Measured properties

Bi2ZnB2O7 (orthorhombic, 298 K) was studied experimentally, and its elastic constant C66 equals 49 GPa. NaMgF3 (orthorhombic perovskite, 298 K) was studied experimentally, and its elastic constant C66 equals 50 GPa. As measured, Mg2SiO4 (forsterite, 298 K) is found to have an elastic constant C66 of 81 GPa. NbO2 (low-temperature phase (distorted rutile), low temperature) was studied experimentally, and its elastic constant C66 equals 57 GPa. Be was studied experimentally, and its elastic constant C66 equals 136 GPa. Na0.44Ca0.56Al1.56Si2.44O8 (plagioclase, twinned natural crystal, treated as monoclinic) was studied experimentally, and its elastic constant C66 equals 38 GPa. As measured, In (tetragonal, adiabatic, 300 K) is found to have an elastic constant C66 of 12 GPa. As measured, TiO2 (tetragonal 4/mmm) is found to have an elastic constant C66 of 194 GPa. TeO2 (tetragonal 422) was studied experimentally, and its elastic constant C66 equals 66 GPa. As measured, Ti (P63/mmc, hcp, 73 K) is found to have an elastic constant C66 of 44 GPa. As measured, La2CuO4 (orthorhombic, axis 3 normal to Cu-O planes; in-plane axes 1 and 2 not distinguished, 297 K) is found to have an elastic constant C66 of 97 GPa. As measured, Mg2SiO4 (wadsleyite (β)) is found to have an elastic constant C66 of 103 GPa.